formula, source, unit cell
Tl4SnSe4 (monoclinic), measured, "a = 8.481 Å, b = 8.411 Å, c = 15.8 Å"
"NdNiIn (P-62m, Fe2P type)", measured, "a = 7.537 Å, c = 3.922 Å"
"HoRh1.2Sn3.9 (phase II (pseudotetragonal) or III (fcc), not distinguished)", measured, a = 13.75 Å
Dy(OH)3 (hexagonal), measured, "a = 6.26 Å, c = 3.56 Å"
"Mg2SiO4 (olivine, 300 K)", measured, "a = 4.762 Å, b = 10.225 Å, c = 5.994 Å"
MgSiO3 (enstatite), measured, "a = 18.2 Å, c = 5.2 Å"
GeSe (orthorhombic), measured, "a = 10.82 Å, b = 3.85 Å, c = 4.4 Å"
MnTe (NiAs type), measured, c = 6.701 Å
Sr2Ga2S5, measured, "a = 12.523 Å, b = 12.034 Å, c = 11.18 Å"
"Ba0.96K0.04BiO3 (orthorhombic perovskite, Immm, 300 K)", measured, "a = 6.137 Å, b = 6.13 Å, c = 8.663 Å"
"WC (powder, cubic)", measured, a = 4.22 Å
Tl3SbS4, measured, "a = 6.285 Å, b = 6.364 Å, c = 11.647 Å"